Reported measurements

composition & method & zone-centre LO phonon [meV] \\
\hline
AlSb & experiment & 42 \\
InP (from LO replica of bound-exciton line) & experiment & 44 \\
GaN (approximate) & experiment & 92 \\
AlN (hexagonal, A1) & experiment & 111 \\
GaN (P63mc, wurtzite, E1) & experiment & 93 \\
ZnO (E1) & experiment & 73 \\
InAs (F-43m, zinc blende, 300 K) & experiment & 30 \\
Ga0.79Al0.21As (AlAs-like mode, 300 K) & experiment & 45 \\
CuI & experiment & 19 \\